When GaSb (majority carrier, lightly doped, 300 K) is measured, the hole mobility is 1000 cm²/(V s).
When Cu2O (300 K) is measured, the hole mobility is 50 cm²/(V s).
When Fe2O3 (R-3c, hematite, minority carriers) is measured, the hole mobility is 0.2 cm²/(V s).
When Sb2Te3 (film, 2.4e+18 carriers per cm³, p-type ALD film, 298 K) is measured, the hole mobility is 270.5 cm²/(V s).
Researchers measured ZnO (film, 4.7e+16 carriers per cm³, p-type, 11% K-doped, on c-plane sapphire) and found that its hole mobility is 8.02 cm²/(V s).
Researchers measured PbS (rock salt, drift, 300 K) and found that its hole mobility is 1000 cm²/(V s).
When Si (2e+18 carriers per cm³, p-type, B-doped) is measured, the hole mobility is 110 cm²/(V s).
Researchers measured C (film, diamond, boron-doped, 6.4e16 cm-3 doping density, Hall, 215 K) and found that its hole mobility is 2750 cm²/(V s).
Researchers measured CuGaSe2 (I-42d, 4e+17 carriers per cm³, p-type, vacuum annealed, 300 K) and found that its hole mobility is 60 cm²/(V s).
Researchers measured PbSe (Fm-3m, halite, high purity, 300 K) and found that its hole mobility is 1500 cm²/(V s).
Researchers measured InP (approximate value, 300 K) and found that its hole mobility is 150 cm²/(V s).
Researchers measured AlN (P63mc, wurtzite, doped crystal, substantial uncertainty, 290 K) and found that its hole mobility is 14 cm²/(V s).